Measured properties

formula & method & superconducting temperature [K] \\
\hline
HoIr4B4 (tP18 (CeCo4B4 type)) & experiment & 2 \\
Hg (solid) & experiment & 4.22 \\